Laboratory data

In the laboratory, CaCO3 (R-3c, calcite, diffusion of water, for H2O) shows an activation energy of diffusion of 173 kJ/mol. According to lab measurements, CaF2 (for Kr, 973 to 1213 K) has an activation energy of diffusion of 579 kJ/mol. According to lab measurements, Sn (for Sn, in the basal plane, 425 to 500 K) has an activation energy of diffusion of 108 kJ/mol. According to lab measurements, Ag (bulk self-diffusion, for Ag) has an activation energy of diffusion of 191 kJ/mol. In the laboratory, NaCl (Fm-3m, rock salt, for Na) shows an activation energy of diffusion of 189 kJ/mol. In the laboratory, Ti (polycrystal, β, for U, 1188 to 1298 K) shows an activation energy of diffusion of 138 kJ/mol. In the laboratory, Mo0.05Pd0.95 (chemical interdiffusion, for Mo, 1273 to 1873 K) shows an activation energy of diffusion of 283 kJ/mol. According to lab measurements, Mg (for Ar, 603 to 813 K) has an activation energy of diffusion of 218 kJ/mol. According to lab measurements, Cu0.454Ni0.546 (polycrystal, for Cu, 1258 to 1483 K) has an activation energy of diffusion of 252 kJ/mol. In the laboratory, TiO2 (P42/mnm, rutile, wet conditions, for O) shows an activation energy of diffusion of 258 kJ/mol. In the laboratory, Ce (Im-3m, δ (bcc, A2), for Ce, 992 to 1044 K) shows an activation energy of diffusion of 90 kJ/mol. In the laboratory, Ni0.689Fe0.311 (for Ni, 1087 to 1473 K) shows an activation energy of diffusion of 217 kJ/mol. According to lab measurements, Y2O3 (doped with 0.3 mol% ZrO2, oxygen pressure 150 Torr, for O, 1488 to 1943 K) has an activation energy of diffusion of 192 kJ/mol. In the laboratory, Fe (Fm-3m, γ, for N) shows an activation energy of diffusion of 144 kJ/mol. In the laboratory, Al2O3 (R-3c, α, for Cr, 1473 to 1973 K) shows an activation energy of diffusion of 265 kJ/mol. In the laboratory, W (for Re, 2110 to 2900 K) shows an activation energy of diffusion of 597 kJ/mol. In the laboratory, Cu0.945Al0.055 (polycrystal, for Cu, 1073 to 1313 K) shows an activation energy of diffusion of 197 kJ/mol. According to lab measurements, TlCl (Cl vacancy mechanism, for Cl) has an activation energy of diffusion of 71 kJ/mol. In the laboratory, Fe (Im-3m, α (bcc), for W) shows an activation energy of diffusion of 265 kJ/mol. In the laboratory, AgCl (for Fe, 505 to 722 K) shows an activation energy of diffusion of 122 kJ/mol. According to lab measurements, SiO2 (amorphous, molecular water diffusing in silica glass, for H2O) has an activation energy of diffusion of 71 kJ/mol. According to lab measurements, Ag0.524Zn0.476 (polycrystal, for Ag, 673 to 883 K) has an activation energy of diffusion of 74 kJ/mol. In the laboratory, GdO1.485 (for O, 1023 to 1323 K) shows an activation energy of diffusion of 120 kJ/mol. In the laboratory, Sb (rhombohedral, self-diffusion, for Sb, along c) shows an activation energy of diffusion of 201 kJ/mol. In the laboratory, UO2 (representative literature value, for U) shows an activation energy of diffusion of 413 kJ/mol. In the laboratory, Zn (for Ga, 513 to 676 K) shows an activation energy of diffusion of 76 kJ/mol. In the laboratory, CdTe (for Au, 600 to 1000 K) shows an activation energy of diffusion of 193 kJ/mol. According to lab measurements, ZnS (F-43m, sphalerite, representative literature value, for Zn) has an activation energy of diffusion of 145 kJ/mol. In the laboratory, Ag (for Hg, 926 to 1221 K) shows an activation energy of diffusion of 160 kJ/mol. In the laboratory, Nb0.075Zr0.85Mo0.075 (polycrystal, for Zr, 1473 to 1773 K) shows an activation energy of diffusion of 230 kJ/mol. According to lab measurements, V (Im-3m, bcc, for H) has an activation energy of diffusion of 5.6 kJ/mol. In the laboratory, KBr (dilute limit, for Tl, 793 to 973 K) shows an activation energy of diffusion of 100 kJ/mol.